Experimental results

Experiments find that Al (for Be, 773 to 908 K) has an activation energy of diffusion of 1.8213 eV.
Experiments find that Nb (dilute, for U, 1773 to 2273 K) has an activation energy of diffusion of 3.33 eV.
Experiment gives YBa2Cu3O7 (oxygen-deficient O7-δ, for O) an activation energy of diffusion of 0.97 eV.
Experiment gives Nb (Im-3m, bcc, dilute limit, for T) an activation energy of diffusion of 0.133 eV.
Experiments find that AgBr (for Br, 643 to 688 K) has an activation energy of diffusion of 2.53 eV.
Experiment gives Au0.49Zn0.51 (β', for Au, 701 to 923 K) an activation energy of diffusion of 1.171 eV.
Experiment gives Nb (Im-3m, bcc, self-diffusion, for Nb) an activation energy of diffusion of 4.1 eV.
Experiment gives Fe (Fm-3m, γ, solid solution, for N) an activation energy of diffusion of 1.4744 eV.
Experiments find that H2O (ice, self-diffusion, for H) has an activation energy of diffusion of 0.63 eV.
Experiment gives Pb (for Ag) an activation energy of diffusion of 0.663 eV.
Experiments find that Li2SO4 (α, for Li) has an activation energy of diffusion of 0.34 eV.
Experiment gives CaSiO3 (high-temperature modification (α), for Ca) an activation energy of diffusion of 4.8568 eV.
Experiment gives BeO (in argon, for Be, 1993 to 2233 K) an activation energy of diffusion of 1.56 eV.
Experiments find that Nb (deuterium, dilute, for D) has an activation energy of diffusion of 0.127 eV.
Experiments find that Cu (for Ni) has an activation energy of diffusion of 2.3838 eV.
Experiments find that Fe2O3 (polycrystal, α, oxygen pressure 0.16 atm, for O, 1173 to 1523 K) has an activation energy of diffusion of 3.38 eV.
Experiment gives LiAl11O17 (P63/mmc, β-alumina, nonstoichiometric, for Li) an activation energy of diffusion of 0.38 eV.
Experiments find that Si (interstitial, for Au, 973 to 1573 K) has an activation energy of diffusion of 0.39 eV.
Experiment gives Al0.3Ga0.7As (film, delta-doped, 5 s post-growth anneals, for Si, 873 to 1273 K) an activation energy of diffusion of 1.3 eV.
Experiment gives SiO2 (for Ga) an activation energy of diffusion of 4.17 eV.
Experiment gives LiNi0.333Mn0.333Co0.333O2 (ceramic, layered hexagonal, approximate value, up to 500 °C, near-stoichiometric Li content, for Li) an activation energy of diffusion of 0.8 eV.
Experiments find that Ti0.643Nb0.357 (Im-3m, β (bcc), straight-line Arrhenius fit, for Nb) has an activation energy of diffusion of 2.68 eV.
Experiments find that PbSe (near congruently subliming composition, for Se, 923 to 1123 K) has an activation energy of diffusion of 1.2 eV.
Experiments find that Si (positive-vacancy component, scales with p/ni, for B) has an activation energy of diffusion of 3.46 eV.